{"formula": "Pu (Fm-3m, delta, fcc, 673 K)", "source": "experimental", "resistivity [μΩ cm]": 102}
{"formula": "Ni (bulk value)", "source": "experimental", "resistivity [μΩ cm]": 6.8}
{"formula": "Pt0.747Ir0.253 (annealed, composition converted from wt%, 273.15 K)", "source": "experimental", "resistivity [μΩ cm]": 32.9}
{"formula": "Cu0.706Zn0.294 (polycrystal, 273 K)", "source": "experimental", "resistivity [μΩ cm]": 5.87}
{"formula": "Cu0.1402Ni0.8598 (300 K)", "source": "experimental", "resistivity [μΩ cm]": 23.85}
{"formula": "Zr (P63/mmc, hcp, 298 K)", "source": "experimental", "resistivity [μΩ cm]": 41.7}
{"formula": "U (Cmcm, orthorhombic α (A20), 293 K)", "source": "experimental", "resistivity [μΩ cm]": 30.8}
{"formula": "TiSi2 (along c, 293 K)", "source": "experimental", "resistivity [μΩ cm]": 12}